Laboratory data

As measured, BiFeO3 (rhombohedrally distorted perovskite, octahedral site 2 of two-sextet fit, for Fe, 298 K) is found to have a quadrupole splitting of 0.09 mm/s.
Gd(Fe0.83Al0.17)12 (I4/mmm, ThMn12 type, subspectrum I, assigned to 8i site, annealed, error 0.04, for Fe, 298 K) was studied experimentally, and its quadrupole splitting equals 0.03 mm/s.
As measured, Fe0.918C0.082 (austenite (fcc), 1.88 mass% C, for Fe) is found to have a quadrupole splitting of 0.643 mm/s.
As measured, MgTiO3 (dilute Fe probe, for Fe, 4.2 K) is found to have a quadrupole splitting of 1.06 mm/s.